The band gap is 2.0 eV for K₂Ag₂GeSe₄, 2.4 eV for Li₂BaGeSe₄, 2.32 eV for KGaGeSe₄ and 1.93 eV for Na₂MnGe₂Se₆.